Values from experiment

Task: give the experimental result for Ni0.4975Ti0.5025 (monoclinic martensite).
Answer: unit cell a = 2.889 Å, c = 4.622 Å